Experiments find that ZrB2 (P6/mmm, C32) has a linear thermal expansion coefficient of 6.83 10⁻⁶/K.
Experiment gives Al2O3 (R-3c, ceramic, corundum, 99.9% pure, 15-45 um grains, 298 to 673 K) a linear thermal expansion coefficient of 7.4 10⁻⁶/K.
Experiments find that Si (Fd-3m, diamond, 75 K) has a linear thermal expansion coefficient of -0.5 10⁻⁶/K.
Experiment gives Al (mean linear coefficient, 273 to 373 K) a linear thermal expansion coefficient of 23.1 10⁻⁶/K.
Experiments find that Al (Fm-3m, fcc, 99.996 mass% purity, 373 to 573 K) has a linear thermal expansion coefficient of 25.45 10⁻⁶/K.
Experiments find that Be (in the basal plane, 100 K) has a linear thermal expansion coefficient of 1.48 10⁻⁶/K.
Experiments find that KNO3 (II, tensor component alpha22, 93 to 293 K) has a linear thermal expansion coefficient of 20 10⁻⁶/K.
Experiment gives SiC (β, CVD pyrolytic) a linear thermal expansion coefficient of 2.9 10⁻⁶/K.
Experiment gives BaGdCo2O6 (double perovskite, oxygen-deficient (O6-delta), high-temperature range, may include chemical expansion, 773 to 1173 K) a linear thermal expansion coefficient of 19 10⁻⁶/K.
Experiment gives Al6Si2O13 (along c) a linear thermal expansion coefficient of 5.7 10⁻⁶/K.
Experiment gives Zn (polycrystal, textured rolled sheet, 0.65 mm thick, along rolling direction, 303 to 323 K) a linear thermal expansion coefficient of 21 10⁻⁶/K.
Experiments find that Fe3O4 (magnetite, 823 K) has a linear thermal expansion coefficient of 25 10⁻⁶/K.
Experiments find that TiC (face-centred cubic, 298 to 1273 K) has a linear thermal expansion coefficient of 7.4 10⁻⁶/K.
Experiments find that Sb (800 K) has a linear thermal expansion coefficient of 12 10⁻⁶/K.
Experiments find that Rh (673 K) has a linear thermal expansion coefficient of 9.6 10⁻⁶/K.
Experiments find that BeO (average over axes, (2a+c)/3, 301 to 747 K) has a linear thermal expansion coefficient of 7.43 10⁻⁶/K.
Experiments find that ThN (powder, 273 to 1173 K) has a linear thermal expansion coefficient of 7.39 10⁻⁶/K.
Experiment gives Cu (fcc, 293 to 373 K) a linear thermal expansion coefficient of 16.92 10⁻⁶/K.
Experiment gives Si (798 K) a linear thermal expansion coefficient of 4.14 10⁻⁶/K.
Experiment gives Th (Fm-3m, fcc, 273 to 373 K) a linear thermal expansion coefficient of 10.5 10⁻⁶/K.
Experiment gives LiAlSiO4 (β-eucryptite, approximate value, along c, 300 K) a linear thermal expansion coefficient of -20 10⁻⁶/K.
Experiment gives Nb2AsC (211 MAX phase, along a) a linear thermal expansion coefficient of 2.9 10⁻⁶/K.
Experiment gives Sn (polycrystal, tetragonal, 295 K) a linear thermal expansion coefficient of 25 10⁻⁶/K.
Experiments find that Ru (hexagonal, along c, 298 K) has a linear thermal expansion coefficient of 8.63 10⁻⁶/K.